compound, source, reflectance [%]
"RuS2 (Pa-3, at 640 nm, laurite)", experimental, 37.5
"PbSe (Fm-3m, at 546 nm, clausthalite)", experimental, 53.6
"TlCl (at 33000 nm, residual-ray band)", experimental, 10.5
"CuAsS (Pna21, at 400 nm, lautite, R2, higher polarised reflectance)", experimental, 37.6
Ge (at 10000 nm), experimental, 36
"NiAsS (at 400 nm, gersdorffite, natural mineral, mean of measurements, in air)", experimental, 45.7
"CuAgS (at 546 nm, stromeyerite, R1, minimum, polarised, in air)", experimental, 26.6
"Ag (at 589 nm, largest of several measurements, 300 K)", experimental, 95
"RhNiAs (P4/nmm, at 589 nm, zaccariniite, Cu2Sb type, R1, natural grain)", experimental, 54.2
"NiSbS (P213, at 640 nm, ullmannite)", experimental, 46
"FeAsS (at 400 nm, arsenopyrite, along a)", experimental, 50.3
Pt (at 10000 nm), experimental, 96